Laboratory data

composition & method & saturation magnetisation [T] \\
\hline
Co (hexagonal, 298 K) & experiment & 1.82 \\
Ni (Fm-3m, fcc, from measured specific magnetization and density, 288 K) & experiment & 0.6083 \\